Laboratory data

Rb2Pt3SnS6 (hexagonal) by measurement -> unit cell a = 7.14 Å, c = 13.59 Å
Cu2Pd3Se4 (jagueite) by measurement -> unit cell a = 5.672 Å, b = 9.909 Å, c = 6.264 Å
Pr3Ni13B2 (P6/mmm, 298 K) by measurement -> unit cell a = 5.048 Å
WB (orthorhombic) by measurement -> unit cell a = 3.19 Å
In2S3 (high-temperature, spinel type as in γ-Al2O3) by measurement -> unit cell a = 10.74 Å
(NH4)2(VO)(HPO4)2(H2O) by measurement -> unit cell a = 7.25 Å, b = 8.124 Å, c = 8.653 Å
Fe3GaAs (disordered hexagonal) by measurement -> unit cell c = 5.046 Å
HfS1.5Se0.5 (P-3m1, CdI2 type) by measurement -> unit cell a = 3.653 Å, c = 5.927 Å
ZnCaOS (hexagonal) by measurement -> unit cell c = 11.401 Å
MnSeO4 (α, NiSO4 type) by measurement -> unit cell a = 5.538 Å
Cs3ZrF7 (face-centered cubic) by measurement -> unit cell a = 9.7 Å
Pr2SnS5 (orthorhombic, La2SnS5 type) by measurement -> unit cell a = 11.17 Å, b = 7.83 Å, c = 3.93 Å